Measured properties

Task: give the experimental result for HfO2.
Answer: band gap 5.5 eV

Q: What band gap has been measured for TiO2 (monolayer, ALD film under about 0.5 nm thick on SiO2/Si, annealed at 150 C)?
A: 3.37 eV.

Task: give the experimental result for AlN (P63mc, wurtzite, 300 K).
Answer: band gap 6.14 eV

Q: What band gap has been measured for BN (h-BN)?
A: 5.9 eV.

Task: give the experimental result for KInSnSe4 (α, tetragonal).
Answer: band gap 2.4 eV

Q: What band gap has been measured for Ga2O3 (β, approximate)?
A: 4.85 eV.

Task: give the experimental result for PbSe (Fm-3m, rock-salt, direct, at L point, 298 K).
Answer: band gap 0.27 eV

Task: give the experimental result for LaAlO3 (perovskite, d-state bandgap).
Answer: band gap 5.6 eV

Q: What band gap has been measured for RuAs2?
A: 0.8 eV.

Q: What band gap has been measured for K2ZnSn3Se8 (orthorhombic)?
A: 2.1 eV.

Task: give the experimental result for P (black phosphorus).
Answer: band gap 0.33 eV

Task: give the experimental result for As2Se3 (amorphous, glass, from electrical conductivity).
Answer: band gap 1.8 eV

Q: What band gap has been measured for InN (P63mc, film, 3e+18 carriers per cm³, wurtzite, n-type, carrier-renormalized gap, Burstein-Moss shift removed by line-shape analysis, spectroscopic ellipsometry, 298 K)?
A: 0.61 eV.

Task: give the experimental result for CuInSe2 (tetragonal, direct, 298 K).
Answer: band gap 1.04 eV

Task: give the experimental result for CaTaO2N (Pnma, orthorhombic perovskite).
Answer: band gap 2.4 eV

Task: give the experimental result for TiO2 (P42/mnm, rutile, direct forbidden edge, E perpendicular to c, optical absorption edge, in the basal plane, 298 K).
Answer: band gap 3.06 eV

Task: give the experimental result for TiO2.
Answer: band gap 3.04 eV

Q: What band gap has been measured for CdSe (bulk, listed as optical band gap)?
A: 1.7 eV.

Task: give the experimental result for Ga2O3 (Fd-3m, γ (defective spinel), indirect).
Answer: band gap 4.4 eV

Task: give the experimental result for TiO2.
Answer: band gap 3.01 eV

Q: What band gap has been measured for AgGaS2?
A: 2.67 eV.

Q: What band gap has been measured for Nd2Se3?
A: 1.6 eV.

Q: What band gap has been measured for GaSb (F-43m, zincblende, direct, optical, 0 K)?
A: 0.81 eV.

Task: give the experimental result for AgLu(MoO4)2 (I41/a, scheelite-type).
Answer: band gap 3.08 eV